Values from experiment

formula	resistivity (lab-measured) [μΩ cm]
Cu (373 K)	2.22
Yb (293 K)	29
Na (bcc, 293 K)	4.69
Ce (residual resistivity subtracted, 273.15 K)	79
La (electrical conductivity, 273 K)	58.8
Al (polycrystal, hard drawn, electrical conductor grade)	2.83
TiB2 (ceramic, hot pressed, about 98% dense)	15.15
TaBe12 (tetragonal)	43.5